Measured properties

Q: What electron mobility has been measured for Ga0.47In0.53As (film, 1e+15 carriers per cm³, vapour-phase epitaxy, 77 K)?
A: 35400 cm²/(V s).

Q: What electron mobility has been measured for ZnSiAs2 (1e+09 carriers per cm³, 298 K)?
A: 40 cm²/(V s).

Task: give the experimental result for In2Se3 (α).
Answer: electron mobility 125 cm²/(V s)

Task: give the experimental result for ZnSe (n-type, zinc-purified, resistivity 0.1 ohm cm).
Answer: electron mobility 500 cm²/(V s)

Q: What electron mobility has been measured for InP (8.7e+15 carriers per cm³, undoped, n-type, LEC-grown, Hall)?
A: 3300 cm²/(V s).

Q: What electron mobility has been measured for GaN (P63mc, 2H, donor density 1e16 cm-3, 300 K)?
A: 900 cm²/(V s).

Q: What electron mobility has been measured for PbTe (n-type, lightly Cr-doped (x = 0.00028), highest of samples, Hall, 4.2 K)?
A: 2000000 cm²/(V s).

Q: What electron mobility has been measured for PbTe (Fm-3m, NaCl type)?
A: 2000 cm²/(V s).

Q: What electron mobility has been measured for LiNbO3 (highly reduced crystal, thermally activated (0.18 eV), Hall, 298 K)?
A: 0.0011 cm²/(V s).

Q: What electron mobility has been measured for In2Te3 (ZnS type)?
A: 70 cm²/(V s).

Task: give the experimental result for GaAs0.73P0.27 (film, undoped n-type epitaxial layer, 5e15 to 1e16 electrons per cm3, Hall, 298 K).
Answer: electron mobility 4900 cm²/(V s)

Task: give the experimental result for InP (semi-insulating, Fe-doped, LEC-grown, Hall, 298 K).
Answer: electron mobility 2710 cm²/(V s)